Values from experiment

formula & method & Schottky barrier for electrons [eV] \\
\hline
GaAs (n-type, with PtAs2, 300 K) & experiment & 0.88 \\
ZnO (air-exposed surface, with Pt) & experiment & 0.96 \\
TiO2 (in air, 400 A thick Ru film; falls to zero in hydrogen, with Ru) & experiment & 0.6 \\
ZnO (with Au) & experiment & 0.66 \\
GaAs (n-type, NH4OH:H2O cleaned, as-deposited contact, with Ni) & experiment & 0.77 \\
Si ((111) face, type B epitaxial interface (180° rotation), with NiSi2) & experiment & 0.79 \\
Si (thick diode, with Pb) & experiment & 0.7 \\
AlN (film, counter-electrode, with Mg) & experiment & 1.64 \\